compound, source, activation energy of diffusion [eV]
"SrTiO3 (for O, 1123 to 1773 K)", measured, 0.97798